Measured properties

- Ca2Fe2O5 (Pnma, brownmillerite, G-type): magnetic order (measured) antiferromagnetic